Experimental results

formula	melting point (measured) [°C]
Na3ScF6 (α, congruent)	885
GaP (under 35 atm dissociation pressure)	1467
Cu2CdSiS4 (incongruent)	978
Ag2Te (hessite)	959
EuF3 (Pnma, YF3 type)	1276
CuCN (monoclinic)	475
As2O3 (claudetite (monoclinic))	313
Al6Si2O13 (Pbam, mullite)	1850
CaAl2Si2O8	1549
Pt0.861Cu0.139 (liquidus, Pt-5 wt% Cu)	1745
NaHg2	360
CuGaSe2 (I-42d, chalcopyrite)	1040
Cr5Si3 (tetragonal)	1647
PbSe	1081
Au0.687Ag0.313 (solidus)	1035
Ca(NO3)2(H2O)3 (congruent, solution composition equals hydrate)	51.1
K3Mn2Cl7 (incongruent)	437
MnO	1850
InAs (congruent)	942
Si (diamond cubic)	1415
WO3	1470
Os	3032
ZnTe (maximum melting point, under own vapour pressure)	1295
Na2Sn	477
Pu2O3 (in He)	2085
Li (bcc)	180.5
Re	3130
As2S3 (β (red))	300
Ir	2458
KH2AsO4	288
SeOCl2	10
BiI3	412